Measured properties

## Fe2O3 (R-3c, α, haematite, corundum type, 298 K)
Lab-measured results
formation enthalpy: -822 kJ/mol

## CeCl3(NH3)4
Lab-measured results
formation enthalpy: -1460 kJ/mol

## TiH2 (I4/mmm, 298.15 K)
Lab-measured results
formation enthalpy: -144 kJ/mol

## Ca12Al14O33 (298 K)
Lab-measured results
formation enthalpy: -19400 kJ/mol

## Fe3Se4 (γ, 298.15 K)
Lab-measured results
formation enthalpy: -257 kJ/mol

## Cs2S (298 K)
Lab-measured results
formation enthalpy: -339 kJ/mol

## PbSe (mean of electrochemical cell and calorimetry values, 298.15 K)
Lab-measured results
formation enthalpy: -98 kJ/mol

## LaSe (derived from measured atomisation enthalpy, 298.15 K)
Lab-measured results
formation enthalpy: -398 kJ/mol

## UO2Cl2 (298 K)
Lab-measured results
formation enthalpy: -1240 kJ/mol

## NbOBr3 (298 K)
Lab-measured results
formation enthalpy: -747 kJ/mol

## PuF3 (298 K)
Lab-measured results
formation enthalpy: -1550 kJ/mol

## LuCl3
Lab-measured results
formation enthalpy: -986 kJ/mol